Experimental results

PbZr0.45Ti0.55O3 (film, perovskite, constant stress (free), along polarisation direction) | measured | static permittivity 400
ZnSe | measured | static permittivity 8.6